Measured properties

| formula | standard entropy [J/(mol K)], measured |
|---|---|
| Ag2FeGeTe4 (298 K) | 344.3 |
| CuCl2 (monoclinic) | 108 |
| Sb (298 K) | 46 |
| ZnS (more stable of two crystalline forms, 298 K) | 57.7 |
| CaCO3 (BaCO3 type, 298 K) | 88.7 |
| LiBO2 (298.15 K) | 51.71 |
| Cu3SbSe3 (298 K) | 311 |
| CrCl3 (298 K) | 125.5 |
| Cu (Fm-3m, fcc, 298.15 K) | 33.15 |
| HfCl4 (298 K) | 190.9 |
| Tm (298 K) | 74 |
| K (298.15 K) | 64.18 |